Experimental results

Task: give the experimental result for KCl (at 10600 nm).
Answer: refractive index 1.5

Task: give the experimental result for Sm2(SO4)3(H2O)8 (at 589 nm, monoclinic, greatest principal value).
Answer: refractive index 1.6

Q: What refractive index has been measured for Fe4(AsO4)2O3 (P-1, at 589 nm, angelellite, natural mineral with some Sb, least principal value)?
A: 2.1.

Q: What refractive index has been measured for As2Se3 (amorphous, at 2000 nm)?
A: 2.8.

Q: What refractive index has been measured for ThSiO4 (at 589 nm, thorite, in the basal plane)?
A: 1.8.

Task: give the experimental result for BaTiO3 (at 589 nm, biaxial crystal, greatest principal value, 363 K).
Answer: refractive index 2.4

Q: What refractive index has been measured for BN (polycrystal, at 149900 nm, hexagonal, pyrolytic BN, zero porosity, at 2 THz, extraordinary, along c)?
A: 1.9.

Q: What refractive index has been measured for NH4H2PO4 (at 600 nm, in the basal plane)?
A: 1.5.

Q: What refractive index has been measured for Tl2Zn(SO4)2(H2O)6 (at 486 nm, monoclinic, middle principal value)?
A: 1.6.

Q: What refractive index has been measured for Ba (film, at 500 nm)?
A: 0.85.

Task: give the experimental result for CaSO4(H2O)2 (at 486 nm, gypsum, greatest principal value).
Answer: refractive index 1.5

Task: give the experimental result for GaAs (at 100000 nm).
Answer: refractive index 3.6

Task: give the experimental result for NaCl (at 2200 nm).
Answer: refractive index 1.5

Q: What refractive index has been measured for KLaSiO4 (at 589 nm, middle principal value)?
A: 1.9.

Q: What refractive index has been measured for Nd2(MoO4)3 (at 589 nm, tetragonal, single value listed)?
A: 2.

Task: give the experimental result for NaMnMgSnBe2(OH)(SiO4)3 (Imma, at 589 nm, sverigeite, greatest principal value).
Answer: refractive index 1.7

Task: give the experimental result for ZrSi2 (film, at 413.3 nm, polycrystalline film).
Answer: refractive index 2.7

Q: What refractive index has been measured for Mg7Si8O22(OH)2 (at 589 nm, anthophyllite, least principal value)?
A: 1.6.

Task: give the experimental result for CaSiO3 (at 589 nm, wollastonite, middle principal value).
Answer: refractive index 1.6

Q: What refractive index has been measured for SiO2 (at 589 nm, tridymite, least principal value)?
A: 1.5.

Task: give the experimental result for Na4Fe(CN)6(H2O)10 (at 589 nm).
Answer: refractive index 1.5

Task: give the experimental result for Ni(ClO4)2(H2O)6 (at 589 nm, hexagonal, in the basal plane).
Answer: refractive index 1.5

Q: What refractive index has been measured for SiO2 (tridymite, average index, high-temperature form)?
A: 1.5.

Q: What refractive index has been measured for CaCO3 (R-3c, at 630 nm, calcite, in the basal plane)?
A: 1.7.

Q: What refractive index has been measured for CaAl2Si2O8 (at 589 nm, anorthite, single listed index)?
A: 1.6.

Task: give the experimental result for Cu3(OH)2(CO3)2 (at 589 nm, azurite, middle principal value).
Answer: refractive index 1.8

Q: What refractive index has been measured for Zn2SiO4 (R-3, at 589 nm, willemite, in the basal plane)?
A: 1.7.

Task: give the experimental result for ZnS (at 92 nm).
Answer: refractive index 0.66

Q: What refractive index has been measured for Si (at 2437.3 nm, 299 K)?
A: 3.4.

Task: give the experimental result for SiC (at 589 nm, carborundum, in the basal plane).
Answer: refractive index 2.6

Q: What refractive index has been measured for GaAs (8-12 um infrared band)?
A: 3.3.

Q: What refractive index has been measured for InSb (at 785 nm)?
A: 4.5.